Experimental results

formula, source, unit cell
"TiFe2 (P63/mmc, MgZn2 type, 69.5 at% Fe)", measured, "a = 4.786 Å, c = 7.81 Å"
"MnWO4 (powder, wolframite)", measured, "a = 4.824 Å, b = 5.75 Å, c = 4.99 Å"
Cu2GeTe3 (orthorhombic), measured, "a = 12.641 Å, b = 4.212 Å, c = 5.926 Å"
"TiO2 (I41/amd, powder, anatase, sol-gel, annealed at 573 K, 17 nm crystallites, poorly crystallised)", measured, "a = 3.795 Å, c = 9.566 Å"
NaMgF(SO4)(H2O)2 (uklonskovite), measured, "a = 7.202 Å, b = 7.214 Å, c = 5.734 Å"
Mn3O4 (tetragonal), measured, "a = 5.762 Å, c = 9.439 Å"
"LaRhIn (P-62m, Fe2P type)", measured, "a = 7.61 Å, c = 4.129 Å"
"RuSc (Pm-3m, CsCl type)", measured, a = 3.203 Å
ZrS2 (hexagonal), measured, a = 3.662 Å
Fe3(OH)3(PO4)2 (kryzhanovskite), measured, "a = 9.404 Å, b = 9.973 Å, c = 8.536 Å"
Fe(H2O)2BP2O8(H2O) (hexagonal), measured, "a = 9.458 Å, c = 15.707 Å"
"Ag5Zn8 (γ, cI52)", measured, a = 9.34 Å